Ti0.49V0.5Ta0.01 (polycrystal, β, as-cast) | experimental | superconducting temperature 7 K
YBa2Cu3O7 (orthorhombic, approximate, oxygen deficiency y below 0.2) | experimental | superconducting temperature 91 K
V (film, highest value, enhanced by optimised thin-film deposition) | experimental | superconducting temperature 6 K
ZrN (film) | experimental | superconducting temperature 10.4 K
TeY (Fm-3m, B1) | experimental | superconducting temperature 1.02 K
Cl3Mo6Se8 (Chevrel (PbMo6S8 type)) | experimental | superconducting temperature 9.1 K
DyMo6S8 (Chevrel phase) | experimental | superconducting temperature 2.1 K
(TaNb)3(HfZrTi)2 (bcc, arc melted, nominal composition) | experimental | superconducting temperature 6.46 K
Ba0.6K0.4BiO3 (optimal stoichiometry) | experimental | superconducting temperature 31 K
ErRh4B4 (reentrant, superconductivity destroyed below about 1 K) | experimental | superconducting temperature 8.6 K
Zr60Cu40 (amorphous, liquid-quenched metallic glass) | experimental | superconducting temperature 1.6 K
Re0.64Ta0.36 | experimental | superconducting temperature 1.46 K
Nb3Al | experimental | superconducting temperature 20.3 K
YBa2Cu3O6.91 | experimental | superconducting temperature 95 K
HfN | experimental | superconducting temperature 6.2 K
BiCe0.1F0.5La0.1Nd0.3Pr0.2S2Sm0.3O0.5 (P4/nmm) | experimental | superconducting temperature 4.5 K
La0.78Zn0.22 (hexagonal, crystallized from the amorphous alloy) | experimental | superconducting temperature 2.23 K
Sc0.2Zr0.2Nb0.2Rh0.2Pd0.2 (Pm-3m, CsCl-type) | experimental | superconducting temperature 4.2 K
RhZr2 (I4/mcm, C16, Al2Cu type) | experimental | superconducting temperature 11.3 K
In2Mo6Te6 | experimental | superconducting temperature 2.6 K
Mo0.38Re0.62 (film, approximate, sputtered near eutectoid temperature (about 1150 C)) | experimental | superconducting temperature 15 K
Hf21Nb24Ta22Ti10Zr23 (Im-3m) | experimental | superconducting temperature 5 K
TlBa2Ca5Cu6O15 | experimental | superconducting temperature 105 K
YBa2Cu2.8Fe0.2O7.02 (polycrystal) | experimental | superconducting temperature 45 K